Measured properties

In the laboratory, InSb (150 K) shows an elastic constant C11 of 68 GPa.
According to lab measurements, TiO2 (tetragonal, 4/mmm) has an elastic constant C11 of 266 GPa.
In the laboratory, CaWO4 (scheelite, 298 K) shows an elastic constant C11 of 141 GPa.
According to lab measurements, Mg1.834Fe0.166SiO4 (olivine) has an elastic constant C11 of 324 GPa.
In the laboratory, Gd3Ga5O12 (Ia-3d, garnet, sample labelled [100], 293 K) shows an elastic constant C11 of 286 GPa.
According to lab measurements, Mg (P63/mmc, hcp, 298 K) has an elastic constant C11 of 59 GPa.
According to lab measurements, Mn2SiO4 (600 K) has an elastic constant C11 of 248 GPa.
According to lab measurements, MgO (periclase, 298 K) has an elastic constant C11 of 298 GPa.
In the laboratory, La3Ga5SiO14 (langasite) shows an elastic constant C11 of 189 GPa.
According to lab measurements, RbTiOPO4 has an elastic constant C11 of 143 GPa.
In the laboratory, TiO2 (rutile) shows an elastic constant C11 of 266 GPa.
According to lab measurements, Al2O3 (trigonal) has an elastic constant C11 of 497 GPa.